{"formula": "P (black)", "source": "experimental", "unit cell": "a = 3.31 Å, b = 4.37 Å, c = 10.47 Å"}
{"formula": "Ni5P2 (powder, LT, Ni5P2 type, 298 K)", "source": "experimental", "unit cell": "c = 12.325 Å"}
{"formula": "Ar (Fm-3m, fcc, solid argon)", "source": "experimental", "unit cell": "a = 5.311 Å"}
{"formula": "Na(UO2)(SeO3)(HSeO3)(H2O)4 (P21/n setting)", "source": "experimental", "unit cell": "a = 8.803 Å, b = 10.461 Å, c = 13.131 Å"}
{"formula": "Fe0.3024Zn0.6976 (I-43m, Gamma (γ-brass))", "source": "experimental", "unit cell": "a = 8.974 Å"}
{"formula": "CaLiAl2(Si2BeAl)O10(OH)2 (bityite)", "source": "experimental", "unit cell": "a = 4.99 Å, b = 8.68 Å, c = 19.04 Å"}
{"formula": "MgIn2Se4 (R3m)", "source": "experimental", "unit cell": "a = 4.03 Å, c = 39.7 Å"}
{"formula": "Na2K2Cu(MoO4)3 (triclinic)", "source": "experimental", "unit cell": "a = 7.495 Å, b = 9.343 Å, c = 9.362 Å"}
{"formula": "YFe1.2Al0.8 (P63/mmc, MgZn2 type)", "source": "experimental", "unit cell": "a = 5.36 Å, c = 8.74 Å"}
{"formula": "Ho2Ni3B6 (298 K)", "source": "experimental", "unit cell": "a = 7.686 Å"}
{"formula": "ScNi3B0.5 (Pm-3m, 298 K)", "source": "experimental", "unit cell": "a = 3.776 Å"}
{"formula": "Sb (R-3m, A7, hexagonal axes, 299 K)", "source": "experimental", "unit cell": "a = 4.307 Å, c = 11.273 Å"}
{"formula": "KI", "source": "experimental", "unit cell": "a = 7.066 Å"}
{"formula": "CdIn2Te4 (I-4, thiogallate)", "source": "experimental", "unit cell": "a = 6.205 Å, c = 12.4 Å"}
{"formula": "MnTe (P63/mmc, α, NiAs type, 823 K)", "source": "experimental", "unit cell": "a = 4.186 Å, c = 6.816 Å"}
{"formula": "ZrP2O7 (Pa-3)", "source": "experimental", "unit cell": "a = 8.245 Å"}
{"formula": "TcN (cubic)", "source": "experimental", "unit cell": "a = 3.98 Å"}
{"formula": "Sr(BrO3)2(H2O)", "source": "experimental", "unit cell": "a = 8.87 Å, b = 7.611 Å, c = 9.369 Å"}
{"formula": "Zr0.88Y0.24O2.12 (ceramic, cubic, nominal composition)", "source": "experimental", "unit cell": "a = 5.143 Å"}
{"formula": "Ti2O3 (R-3c, D5_1 type (corundum))", "source": "experimental", "unit cell": "a = 5.14 Å, c = 13.58 Å"}
{"formula": "Bi2Te3 (film, rhombohedral, 298 K)", "source": "experimental", "unit cell": "a = 4.396 Å, c = 30.308 Å"}
{"formula": "Pb0.95Mn0.05S (Fm-3m, NaCl type)", "source": "experimental", "unit cell": "a = 5.89 Å"}
{"formula": "Mn47.0Ni41.8Sn11.2 (Fm-3m, powder, cubic Heusler austenite, post-annealed, main phase of two-phase Mn50Ni40Sn10, 298 K)", "source": "experimental", "unit cell": "a = 5.993 Å"}
{"formula": "Te (P3121)", "source": "experimental", "unit cell": "a = 4.447 Å, c = 5.915 Å"}